Reported measurements

formula, source, unit cell
"Pb14Sb30O5S54 (scainiite, monoclinic)", experimental, c = 24.31 Å
KMgCl3(H2O)6 (carnallite), experimental, "a = 16.15 Å, b = 22.51 Å, c = 9.58 Å"
"NbMn2 (P63/mmc, C14)", experimental, "a = 4.87 Å, c = 7.97 Å"
"Zn0.68Mn0.32S (P63mc, wurtzite, precipitated from solution, Zn-rich limit composition)", experimental, "a = 3.87 Å, c = 6.31 Å"
"Ta2C (P-3m1, hexagonal)", experimental, "a = 3.1 Å, c = 4.93 Å"
Cu2ZnSnS4 (powder), experimental, "a = 5.41 Å, c = 10.83 Å"
"ThP0.7 (Fm-3m, NaCl type)", experimental, a = 5.83 Å
"Mn3SiO4(OH)2 (powder, norbergite type)", experimental, "a = 4.87 Å, b = 10.8 Å, c = 9.18 Å"
"CaIrO3 (post-perovskite, 536 K)", experimental, "a = 3.14 Å, b = 9.91 Å, c = 7.31 Å"
"P (violet phosphorus (Hittorf's, monoclinic, P2/n))", experimental, "a = 9.21 Å, b = 9.13 Å, c = 21.89 Å"
"NaBi (P4/mmm, tetragonally distorted CsCl (AuCu type), CsCl-like cell, one formula unit)", experimental, a = 3.46 Å
"BeSe (F-43m, film, zinc blende, epitaxial film, 298 K)", experimental, a = 5.15 Å
Zn2AsO4OH (adamite), experimental, "a = 8.3 Å, b = 8.51 Å, c = 6.04 Å"
LaPO4 (monazite), experimental, "a = 6.83 Å, b = 7.07 Å, c = 6.5 Å"
"NaAlSi3O8 (high-albite, Al/Si disordered)", experimental, "a = 8.16 Å, b = 12.87 Å, c = 7.11 Å"
"MnHg (Pm-3m, α, CsCl type)", experimental, a = 3.32 Å
SbSI (308 K), experimental, "a = 8.52 Å, b = 10.13 Å, c = 4.1 Å"
Se (monoclinic α), experimental, "a = 9.05 Å, b = 9.08 Å, c = 11.61 Å"
"TlMnF4 (orthorhombic, 298 K)", experimental, "a = 5.44 Å, b = 5.4 Å, c = 12.49 Å"
"C9AlCl3.3 (stage 1 graphite intercalation compound, c-axis identity period (layer repeat))", experimental, c = 9.54 Å
"NdOBr (P4/nmm, PbFCl type)", experimental, c = 7.6 Å
"SiC (F-43m, 3C, 298 K)", experimental, a = 4.36 Å
"Dy2O3 (Ia-3, cubic C-type (bixbyite))", experimental, a = 10.66 Å
"NH4HSO4 (ferroelectric monoclinic, between -119 and -3 C)", experimental, "a = 14.26 Å, b = 4.62 Å, c = 14.8 Å"